Reported measurements

composition & method & ferroelectric Curie temperature [°C] \\
\hline
Sr0.6Ba0.4Nb2O6 (tungsten bronze) & experiment & 78 \\
BaFe0.5Ti0.5O3 (film, perovskite, epitaxial on SrTiO3 (100), nominal target composition, inferred from structural transition on heating) & experiment & 220 \\
NaNO2 & experiment & 163.6 \\
Bi3TaTiO9 (ceramic, textured, spark plasma sintered) & experiment & 850 \\
BaTiO3 (perovskite, cubic to tetragonal on cooling) & experiment & 125 \\
Pb(Mg0.2267Nb0.4533Ti0.32)O3 (perovskite, morphotropic phase boundary composition) & experiment & 150 \\
BaTiO3 & experiment & 130 \\
K0.5Na0.5NbO3 (ceramic, spark plasma sintered) & experiment & 395 \\
PbMg0.2367Nb0.4733Ti0.29O3 (ceramic) & experiment & 120 \\
(PbYb0.5Nb0.5O3)0.5(PbTiO3)0.5 (approximate, morphotropic phase boundary composition) & experiment & 360 \\
PbZr0.52Ti0.48O3 (ceramic, sintered in oxygen) & experiment & 392 \\
Pb(Mg0.3333Nb0.6667)0.71Ti0.29O3 & experiment & 137 \\
(PbSc0.5Nb0.5O3)0.57(PbTiO3)0.43 (approximate, morphotropic phase boundary composition) & experiment & 250 \\
(K0.48Na0.52)0.96Li0.04Nb0.85Ta0.15O3 (ceramic, tetragonal to cubic, sintered at 1120 C) & experiment & 354 \\
Ba0.7Sr0.3TiO3 & experiment & 40 \\
PbBi2Nb2O9 & experiment & 526 \\
Ba0.64Sr0.36TiO3 (film, 3 um thick) & experiment & 36 \\
PbTiO3 (tetragonal, tetragonal to cubic transition) & experiment & 490 \\
Ba0.06Bi0.47Na0.47TiO3 (ceramic) & experiment & 288 \\
Ge4SbTe5 (film, film removed from substrate, crystallized on heating, broad endothermic peak maximum, approximate) & experiment & 327 \\
K0.485Na0.485Li0.03Nb0.80Ta0.20O3 (ceramic) & experiment & 323 \\
Bi0.5Na0.5Ti0.99Mn0.01O3 (film, perovskite, permittivity maximum at 100 kHz) & experiment & 369 \\
LiNbO3 (near-stoichiometric, Li:Nb 49.7:50.3) & experiment & 1193 \\
Bi0.5Na0.5TiO3 (ceramic) & experiment & 310 \\